Laboratory data

Experiments find that Sr (4s, for Sr) has a core-level binding energy of 38.8 eV.